Measured properties

Measurements on Al0.30Ga0.70As (AlAs-like mode) yield a zone-centre LO phonon of 379.1 cm⁻¹.
By experiment, one obtains for CdS0.77Se0.23 (A1, lower of two modes, along c) a zone-centre LO phonon of 198 cm⁻¹.
Measurements on RbBr (at 77 or 295 K) yield a zone-centre LO phonon of 129 cm⁻¹.
By experiment, one obtains for GaN (cubic) a zone-centre LO phonon of 740 cm⁻¹.
By experiment, one obtains for KF a zone-centre LO phonon of 324 cm⁻¹.
By experiment, one obtains for GaP (cubic) a zone-centre LO phonon of 403 cm⁻¹.
Measurements on SnTe (approximate, p-type (1.5-2.2e20 cm-3), essentially unscreened, low temperature) yield a zone-centre LO phonon of 130 cm⁻¹.
By experiment, one obtains for AgBr (low-temperature value where available) a zone-centre LO phonon of 139 cm⁻¹.
Measurements on ZnS yield a zone-centre LO phonon of 353 cm⁻¹.
Measurements on KBr (film, thin film on brass, 60° incidence, p-polarised) yield a zone-centre LO phonon of 162 cm⁻¹.
By experiment, one obtains for LiCl (Fm-3m, rock salt) a zone-centre LO phonon of 419 cm⁻¹.
By experiment, one obtains for InSb (F-43m, sphalerite, 298 K) a zone-centre LO phonon of 190 cm⁻¹.
By experiment, one obtains for SrO (Fm-3m, NaCl type) a zone-centre LO phonon of 487 cm⁻¹.
Measurements on InP (F-43m, zincblende) yield a zone-centre LO phonon of 345 cm⁻¹.
Measurements on AlN (film, h-AlN, E1, nanocrystalline film deposited at 400 C) yield a zone-centre LO phonon of 922 cm⁻¹.
Measurements on KI (at 5 K or lower, 5 K) yield a zone-centre LO phonon of 143 cm⁻¹.